Reported measurements

Y2Fe17 by measurement -> saturation moment per atom 1.8 μB
La0.95Ca0.05Cr0.08Mn0.92O3 (R-3c, polycrystal, rhombohedral perovskite, 10 K) by measurement -> saturation moment per atom 0.526 μB
Ni0.983Cr0.017 (extrapolated to 0 K from magnetization above 110 K) by measurement -> saturation moment per atom 0.53 μB
NiFe2O4 (Fd-3m, spinel, 0 K) by measurement -> saturation moment per atom 0.329 μB
Mn0.6Zn0.4Fe2O4 (spinel) by measurement -> saturation moment per atom 0.886 μB
Ni0.95Mn0.05 (at elevated temperature, not extrapolated to 0 K, 188 K) by measurement -> saturation moment per atom 0.69 μB
Co (P63/mmc, hcp, 0 K) by measurement -> saturation moment per atom 1.66 μB
Na5Fe2CoF14 (powder, extrapolated to 0 K) by measurement -> saturation moment per atom 0.197 μB
DyMn2 (Fd-3m, C15, extrapolated to infinite field, 4.2 K) by measurement -> saturation moment per atom 2.4 μB
MnFe2O4 (spinel, 0 K) by measurement -> saturation moment per atom 0.643 μB
Ho2Fe17N3.0 (P63/mmc, Th2Ni17 type, 4.2 K) by measurement -> saturation moment per atom 1.11 μB
Y3Co11B4 (at 10 T, 4.2 K) by measurement -> saturation moment per atom 0.25 μB
GdCuAl (Fe2P type, printed per rare-earth atom) by measurement -> saturation moment per atom 2.33 μB
Ni0.834Au0.166 (quenched solid solution, from saturation magnetisation extrapolated to 0 K, 0 K) by measurement -> saturation moment per atom 0.44 μB
CaCu3Fe2Re2O12 (quadruple perovskite) by measurement -> saturation moment per atom 0.435 μB
Gd by measurement -> saturation moment per atom 7.62 μB
MnFe2O4 (Fd-3m, spinel) by measurement -> saturation moment per atom 0.629 μB
Co2ZrAl (5 K) by measurement -> saturation moment per atom 0.185 μB
Co2MnGa (low temperature compared to Tc) by measurement -> saturation moment per atom 1 μB
Co (hexagonal, absolute saturation, 0 K) by measurement -> saturation moment per atom 1.7 μB
BiFeO3 (film, perovskite, weak ferromagnetism of canted antiferromagnet, epitaxial film, 5 K) by measurement -> saturation moment per atom 0.01 μB
Co2CrAl by measurement -> saturation moment per atom 0.388 μB
CrO2 (extrapolated to 100% CrO2 from product with about 50% CrO2) by measurement -> saturation moment per atom 0.69 μB
Fe3O4 (room temperature marked uncertain in source, 298 K) by measurement -> saturation moment per atom 0.496 μB
YFe10Mo2 (I4/mmm, ThMn12 type, 4.2 K) by measurement -> saturation moment per atom 1 μB
ZrZn2 (Fd-3m, MgCu2 type) by measurement -> saturation moment per atom 0.0533 μB
Fe0.536Cr0.464 (disordered alloy) by measurement -> saturation moment per atom 1 μB
TbCo2B2C (at 9 T, 2 K) by measurement -> saturation moment per atom 1.37 μB
Pr2Fe14B (at 1 T, 4.2 K) by measurement -> saturation moment per atom 2.21 μB
MnSi by measurement -> saturation moment per atom 0.2 μB
MnCoGe (Pnma, TiNiSi type, approximate) by measurement -> saturation moment per atom 1.38 μB
Gd2Co14B (in 150 kOe field, 4.2 K) by measurement -> saturation moment per atom 0.318 μB